compound	linear thermal expansion coefficient (experimental) [10⁻⁶/K]
Pt0.798Ir0.202 (273 to 973 K)	9.19
Zr2P2WO12 (ceramic, 91.3% dense, sintered at 1573 K for 1 h, 298 to 1000 K)	-2.36